formula	Néel temperature (measured) [K]
UPdIn (P-62m, ZrNiAl type)	21
Cr0.993Ti0.007 (0.7 at.% Ti in Cr)	190
Fe2O3 (R-3c, hematite (alpha, corundum structure))	960
Tb0.9Ho0.1	218
FeO	198.15
PuC (approximate)	96
Mn0.97Bi1.04Sb1.05Te3.94 (EDS composition)	23.5
YFeO3 (perovskite)	648
K2FeF5	6.95
Eu (Im-3m, bcc)	88
K2Co3(VO4)2CO3 (P63/m, canted antiferromagnetic ordering)	8
PrBa2Cu3O7 (polycrystal, approximate; annealed in oxygen, oxygen content nominal (printed as Oy))	16